Measurements on GdAlO3 (orthorhombic perovskite, orthorhombic axes, Pbnm setting) yield an elastic constant C13 of 154 GPa. Measurements on S (orthorhombic, 298 K) yield an elastic constant C13 of 3.1 GPa. Measurements on ZnO (hexagonal (6mm)) yield an elastic constant C13 of 105 GPa. By experiment, one obtains for SrSO4 (celestite, 298 K) an elastic constant C13 of 60.5 GPa. By experiment, one obtains for K2.89Li1.55Nb5.11O15 (tetragonal) an elastic constant C13 of 59 GPa. By experiment, one obtains for KY(WO4)2 (dielectric axes frame, X=Nm, Y=Ng, Z=Np) an elastic constant C13 of 90.9 GPa. By experiment, one obtains for Te (295 K) an elastic constant C13 of 25 GPa. By experiment, one obtains for H2O (hexagonal ice, 257 K) an elastic constant C13 of 5.9 GPa. By experiment, one obtains for SiO2 (β-quartz, 850 K) an elastic constant C13 of 33 GPa. By experiment, one obtains for ZnO (hexagonal, 298 K) an elastic constant C13 of 105.1 GPa.